Measured properties

As measured, ZrO2 (P21/c, monoclinic) is found to have a density of 5830 kg/m³.
As measured, TiB2 (hexagonal) is found to have a density of 4530 kg/m³.
PbMg0.1933Nb0.3867Ti0.42O3 was studied experimentally, and its density equals 8010 kg/m³.
As measured, TiO2 (P42/mnm, rutile, 400 K) is found to have a density of 4250 kg/m³.